Rb(UO2)(HSeO3)(SeO3) (P21/n setting) was studied experimentally, and its monoclinic angle β equals 97 °.
As measured, Nb2O5 (β) is found to have a monoclinic angle β of 118 °.
As measured, Se5S3 (alpha-selenium type, monoclinic, approximate composition, prepared from S:Se = 1:1) is found to have a monoclinic angle β of 91 °.
As measured, K3Cu3FeO2(SO4)4 (klyuchevskite) is found to have a monoclinic angle β of 102 °.
Hg4SiSe6 was studied experimentally, and its monoclinic angle β equals 110 °.
Cs3P3O6S3 was studied experimentally, and its monoclinic angle β equals 92 °.
WP2 (α, NbAs2 type) was studied experimentally, and its monoclinic angle β equals 119 °.
KOH (monoclinic) was studied experimentally, and its monoclinic angle β equals 104 °.
As measured, Cs2Sn2Se5 (monoclinic) is found to have a monoclinic angle β of 96 °.
As measured, Cu3TlSe2 (Ag3CsS2 type) is found to have a monoclinic angle β of 112 °.
As measured, NaLaMgWO6 (A- and B-site ordered double perovskite) is found to have a monoclinic angle β of 90 °.
Ca4Si2O7F2 (cuspidine) was studied experimentally, and its monoclinic angle β equals 109 °.
As measured, K3Ga3(Ge4.95Si2.05)Se20 (monoclinic) is found to have a monoclinic angle β of 91 °.
As measured, KAl3Si3O11 (powder, dehydroxylated muscovite, natural muscovite heated to 980 °C) is found to have a monoclinic angle β of 96 °.
CaPb2TeO6 (monoclinic) was studied experimentally, and its monoclinic angle β equals 109 °.
As measured, Zr(HPO4)2(H2O) (powder, α, P21/n setting) is found to have a monoclinic angle β of 102 °.
As measured, (La0.19Sm0.21Dy0.21Er0.20Gd0.19)2O3 (powder, B-type (monoclinic, Sm2O3 type), splat quenched from melt, 298 K) is found to have a monoclinic angle β of 101 °.
As measured, Na6.96Ag1.04Ge4Se10 (monoclinic) is found to have a monoclinic angle β of 106 °.
As measured, In2Si2O7 is found to have a monoclinic angle β of 103 °.
HgSb4S8 (livingstonite) was studied experimentally, and its monoclinic angle β equals 104 °.
TiS3 was studied experimentally, and its monoclinic angle β equals 97 °.
As measured, CaAl4O7 (monoclinic) is found to have a monoclinic angle β of 108 °.
FeWO4 (ferberite (wolframite type)) was studied experimentally, and its monoclinic angle β equals 90 °.
As measured, Ca2B2O5 (P2_1/a setting) is found to have a monoclinic angle β of 93 °.